Measured properties

[experimental] LiAlSi4O10 (petalite): unit cell = a = 11.76 Å, b = 5.14 Å, c = 7.62 Å
[experimental] Gd5Si2Ge2 (powder, monoclinic, P112_1/a setting, unique axis c): unit cell = a = 7.581 Å, b = 14.804 Å, c = 7.78 Å
[experimental] SnHPO4: unit cell = a = 4.576 Å, b = 13.548 Å, c = 5.785 Å
[experimental] V3Ni6Ge2 (I-43m, alpha-Mn type): unit cell = a = 8.92 Å
[experimental] Ca0.35Mn0.17Mg4.05Fe2.50Si7.9Al0.1O22(OH)2 (C-cummingtonite): unit cell = a = 9.516 Å, b = 18.139 Å, c = 5.311 Å
[experimental] CdS (cubic): unit cell = a = 5.839 Å
[experimental] CuI (F-43m, sphalerite, 300 K): unit cell = a = 6.052 Å
[experimental] CoAsS (cobaltite): unit cell = a = 5.58 Å, b = 5.58 Å, c = 5.58 Å
[experimental] Y2Co7B3 (P6/mmm, 298 K): unit cell = c = 12.899 Å
[experimental] K4MnCl6: unit cell = a = 11.93 Å, c = 14.78 Å
[experimental] PbBaSrY0.7Ca0.3Cu3O7.02 (polycrystal, Pb2212, tetragonal, quenched into liquid N2): unit cell = a = 3.837 Å, c = 27.53 Å
[experimental] V2Hf0.5Zr0.5H2.15 (Fd-3m, powder, C15 cubic Laves, 298 K): unit cell = a = 7.68 Å
[experimental] TbMnO3 (orthorhombically distorted perovskite, 298 K): unit cell = a = 5.296 Å, b = 5.837 Å, c = 7.404 Å
[experimental] CsVI3 (P63/mmc, CsNiCl3 type): unit cell = a = 8.1 Å, c = 6.77 Å
[experimental] Li9Ga3(P2O7)3(PO4)2 (trigonal): unit cell = c = 13.583 Å
[experimental] Tl2S (hexagonal layer structure): unit cell = a = 12.2 Å